Values from experiment

Na2Ni(SO4)2(H2O)4 (at 589 nm, greatest principal value) | experimental | refractive index 1.525
Te (film, at 6000 nm) | experimental | refractive index 4.9